| Crystal | Forbidden gap (eV) |
|---|---|
| Ba3S(GeOS3) | 3.63 |
| Ag8GeTe6 | 0.43 |
| RhGe4 | 0 |
| GeSbBiTe4 | 0.2 |